Measured properties

As measured, Al is found to have a unit cell of a = 4.046 Å. As measured, LiH2PO3 is found to have a unit cell of a = 5.17 Å, b = 11 Å, c = 5.06 Å.